Measured properties

BeAl2O4 (at 700 nm, alexandrite, Cr-doped, along b) | experimental | refractive index 1.7436